What is the band gap of BiRh? It has none, as it is a metal. Eg(ReSi1.75) = 0.15 eV.